Values from experiment

Ag2SO4 (I) was studied experimentally, and its melting point equals 933 K. As measured, CaNa4(P3O9)2 is found to have a melting point of 1010 K. TlFeSe2 (monoclinic, congruent) was studied experimentally, and its melting point equals 903 K. As measured, TaF5 is found to have a melting point of 368 K. As measured, AgGaSe2 is found to have a melting point of 1130 K. NaI was studied experimentally, and its melting point equals 923 K. As measured, GeSe is found to have a melting point of 948 K. As measured, Zr0.88Y0.24O2.12 (Fm-3m, cubic, typically 12% yttria) is found to have a melting point of 3000 K.